Laboratory data

As measured, Ni2MnGa (Fm-3m, L2_1 Heusler, approximate, above martensitic transformation temperature) is found to have a unit cell of a = 5.82 Å.
Ta2N (hP3) was studied experimentally, and its unit cell equals a = 3.05 Å.
As measured, La6Ni6P17 (I-43m) is found to have a unit cell of a = 10.169 Å.
As measured, MnSeO3 (orthorhombic, distorted perovskite type) is found to have a unit cell of a = 6.095 Å, b = 7.866 Å, c = 5.146 Å.